CaSO4 (P31c, α-anhydrite (high-temperature form), high-temperature form, stable above about 1200 C) by measurement -> density 2.5 g/cm³
Co3S4 (Fd-3m, linnaeite) by measurement -> density 4.8 g/cm³
OsSi by measurement -> density 14 g/cm³
TlMnCrF6 (cubic) by measurement -> density 5 g/cm³
YbB4 by measurement -> density 7.3 g/cm³
BaTiSi3O9 (benitoite, from specific gravity) by measurement -> density 3.6 g/cm³
Ca5(PO4)3F (P63/m, fluorapatite, 298 K) by measurement -> density 3.2 g/cm³
Ca5(PO4)3Cl (P63/m, chlorapatite, from X-ray cell) by measurement -> density 3.2 g/cm³
Ti (α) by measurement -> density 4.5 g/cm³
Li2SiF6 (P321, trigonal, X-ray density) by measurement -> density 2.9 g/cm³
Fe0.241Co0.254Ni0.458Mo0.047 (nominal composition) by measurement -> density 8.7 g/cm³
CaCl2 (293 K) by measurement -> density 2.3 g/cm³
SiO2 (amorphous, silica fiber, 99.999 wt% SiO2) by measurement -> density 2.1 g/cm³
KSmGeSe4 (monoclinic, calculated from X-ray cell) by measurement -> density 4.8 g/cm³
Sn (body-centred tetragonal) by measurement -> density 7.3 g/cm³
BeAl2O4 (chrysoberyl) by measurement -> density 3.6 g/cm³
CsI3 (orthorhombic, 298 K) by measurement -> density 4.5 g/cm³
Ca4B4(BO4)(SiO4)3(OH)3(H2O) (P21/c, bakerite, calculated from X-ray cell) by measurement -> density 2.9 g/cm³
NiSO4(H2O)7 (P212121, morenosite) by measurement -> density 1.9 g/cm³
S (Pnnm, cyclododecasulfur (S12), orthorhombic) by measurement -> density 2 g/cm³
TeF4 by measurement -> density 4.2 g/cm³
ZnIn2Te4 (I-4, direct experimental density, not x-ray) by measurement -> density 5.8 g/cm³
Pr(IO3)3 (calculated X-ray density) by measurement -> density 5.4 g/cm³
Mg3Al2(SiO4)3 (Ia-3d, pyrope, specific gravity of natural mineral) by measurement -> density 3.6 g/cm³
UO2 (Fm-3m, uraninite, fluorite type, calculated from X-ray cell) by measurement -> density 11 g/cm³
K2CuCl4(H2O)2 (P42/mnm, mitscherlichite, calculated from X-ray cell) by measurement -> density 2.4 g/cm³
S (amorphous, γ, yellow, amorphous, 293 K) by measurement -> density 1.9 g/cm³
Er2Mo7O24(H2O)7 (powder) by measurement -> density 4.1 g/cm³
Fe2O3 (R-3c, hematite, X-ray density, 298 K) by measurement -> density 5.3 g/cm³
ZnAl2O4 (gahnite) by measurement -> density 4.6 g/cm³
Cu3SbS4 (I-42m, famatinite, 299 K) by measurement -> density 4.7 g/cm³
Ta2O5 (β) by measurement -> density 8.2 g/cm³